Measured properties

Q: What Curie temperature has been measured for Ni50.0Mn36.5Sn13.5 (polycrystal, austenite, as-quenched ribbon, austenite phase)?
A: 312 K.